Reported measurements

According to lab measurements, LuTe3 (NdTe3 type) has a unit cell of a = 4.28 Å, b = 25.14 Å, c = 4.28 Å.

In the laboratory, Te (P3121, powder, trigonal) shows a unit cell of c = 5.92 Å.

In the laboratory, Sb (R-3m, α, average of several determinations, 298 K) shows a unit cell of a = 4.31 Å, c = 11.27 Å.

In the laboratory, PbCl2 (cotunnite) shows a unit cell of a = 4.52 Å, b = 7.61 Å, c = 9.03 Å.

According to lab measurements, Ru (powder, 293 K) has a unit cell of a = 2.71 Å, c = 4.28 Å.

In the laboratory, MgKP3O9 (P-6c2, benitoite type) shows a unit cell of a = 6.61 Å, c = 9.77 Å.

According to lab measurements, YbBi2Te4 (cubic) has a unit cell of a = 10.48 Å.

According to lab measurements, KAlSi3O8 (orthoclase, monoclinic) has a unit cell of a = 8.56 Å, b = 13 Å, c = 7.19 Å.

According to lab measurements, AcOCl (P4/nmm, PbFCl type) has a unit cell of a = 4.25 Å.

According to lab measurements, W2C (hcp, in equilibrium with WC) has a unit cell of a = 2.99 Å, c = 4.72 Å.

In the laboratory, Th3Ge2 shows a unit cell of a = 7.96 Å, c = 4.17 Å.

In the laboratory, HoPO4 (I41/amd, zircon) shows a unit cell of a = 6.9 Å, c = 6.03 Å.

In the laboratory, SrAl3(PO4)(SO4)(OH)6 (R-3m, svanbergite) shows a unit cell of a = 6.99 Å.

In the laboratory, (NH4)3FeF6 shows a unit cell of a = 9.17 Å.

According to lab measurements, Eu0.27Ba7.22Al13Si29 (Pm-3n, type I clathrate, composition also given as Eu0.3Ba7.7Al14Si31) has a unit cell of a = 10.63 Å.

In the laboratory, Sc (α) shows a unit cell of a = 3.31 Å, c = 5.27 Å.